Laboratory data

| compound | thermal conductivity [W/(m K)], measured |
|---|---|
| Y2O3 (ceramic, 200 K) | 21 |
| Ti (commercially pure, grade 2, 1073 K) | 21.6 |
| Au (773 K) | 275 |
| Cu (473 K) | 374 |
| Pt0.950Au0.050 | 43 |
| Zn (673 K) | 93.5 |
| Bi (291 K) | 8.13 |
| Ag (annealed, >99.9% purity, 296 K) | 418 |
| Pb (very pure, 293 K) | 33 |
| HgSe (n-type, 2.1e17 cm-3 at 4.2 K, 300 K) | 1.7 |
| Mg7Si8O22(OH)2 (polycrystal, anthophyllite, 298 K) | 3.96 |
| BeO (ceramic, hexagonal, high purity) | 209.34 |
| ThO2 (Fm-3m, fluorite) | 10 |
| Au (266 to 373 K) | 298 |
| Gd (polycrystal, purity 99.7%, 300 K) | 8 |
| CaMgSi2O6 (polycrystal, diopside, 298 K) | 4.3 |
| YAlO3 (Pnma, distorted perovskite) | 13 |
| KI (Fm-3m, 300 K) | 2.1 |
| Tl2Ba2CaCu2O8 (Tl-2212, in the basal plane, 298 K) | 1.5 |
| Ge (293 K) | 62 |
| ThO2 (373 K) | 10 |
| Al (conductor-grade aluminium wire) | 236 |
| Be (300 K) | 194.9 |
| PbSe (cubic, 300 K) | 1.7 |
| SiO2 (amorphous, fused silica, rounded building-design value) | 1.4 |
| Al6Si2O13 (ceramic, mullite, 373 K) | 5.3 |
| SiO2 (quartz, along c, 800 K) | 4.21 |
| K (bcc, 294 K) | 97.13 |
| SiC (ceramic, α, sintered, 298 K) | 87.1 |
| Y | 14 |
| Y0.065Zr0.935O1.9675 (ceramic, sintered powder, 900 K) | 1.6 |
| CsI (281 K) | 1.17 |